Reported measurements

Task: give the experimental result for AmBr3 (Cmcm, PuBr3 type).
Answer: density 6.83 g/cm³